Laboratory data

composition & method & Schottky barrier for electrons [eV] \\
\hline
Si (n-type Si, about 0.5 ohm cm, with Al) & experiment & 0.61 \\
GaAs (n-type, with Pt, 300 K) & experiment & 0.9 \\
Ge (with Cu) & experiment & 0.37 \\
SiC (P63mc, (0001) face, 4H, as deposited, with Pt) & experiment & 1.817 \\
Al2O3 (film, thermally grown AlOx, 2.5 nm, with Al, 77 K) & experiment & 2.05 \\
ZnO (n-type, UV-ozone cleaned, ideality factor 1.5, with Pt) & experiment & 0.7 \\
GaN (n-type, approximate, with Pt) & experiment & 1.1 \\
GaAs (n-type, with Cu, 300 K) & experiment & 0.82 \\
Si ((111) face, n-type, Au sputter-deposited at 2e-3 mbar, sputter-damaged interface, unannealed, with Au) & experiment & 0.731 \\
Si (n-type; average where reported values spread, with W, 300 K) & experiment & 0.66 \\
Si ((001) face, n-type, screen-printed Ag paste fired through SiN, with Ag) & experiment & 0.63 \\
GaAs (2e+17 carriers per cm³, n-type, with Al) & experiment & 0.87 \\
Si ((111) face, n-type, vacuum-cleaved surface, with Al) & experiment & 0.76 \\
InP (n-type, with Au) & experiment & 0.42 \\
Bi2O3 (film, passive or anodic film on its parent metal, in electrolyte, with Bi) & experiment & 1.4 \\
GaAs (n-type, electrodeposited contact, ideality factor 1.02, with Fe, 298 K) & experiment & 0.8 \\
Si (n-type, highest reported value, with Pt2Si) & experiment & 0.78 \\
Hg0.3Cd0.7Te ((111) face, I:KI:HBr etched surface, with Au, 293 K) & experiment & 0.79 \\
Si ((100) face, n-type, electrodeposited Co, ideality factor 1.34, with Co, 300 K) & experiment & 0.71 \\
SiC (P63mc, (0001) face, 4H, n-type, ideality 1.01, with Pt) & experiment & 1.39 \\
CdTe (vacuum-cleaved surface, with Au, 298 K) & experiment & 0.71 \\
Si (n-well in 0.13 um CMOS process, with CoSi2) & experiment & 0.52 \\
GaAs ((110) face, n-type, clean surface, with Ba) & experiment & 0.94 \\
SiC (P63mc, film, (0001) face, 4H, n-type, as deposited, with Mo) & experiment & 1.08 \\
Ta2O5 (film, thin WO2.9 interlayer, with W) & experiment & 1 \\
SiO2 (amorphous, film, metal Fermi level to oxide conduction band edge, with Ni) & experiment & 3.65 \\
GaP (n-type; average where reported values spread, with Au, 300 K) & experiment & 1.3 \\
Si (n-type, with TiN) & experiment & 0.488 \\
GaAs ((100) face, n-type, chemically etched surface, with Ni, 300 K) & experiment & 0.83 \\
GaAs ((110) face, n-type, metal deposited as atoms at 60 K, Fermi level below CBM, with Au, 60 K) & experiment & 0.87 \\
GaAs (n-type, As-stabilized c(2x8) surface, no Ga interlayer, with Al) & experiment & 0.75 \\
GaP (n-type, with Mo, 300 K) & experiment & 1.13 \\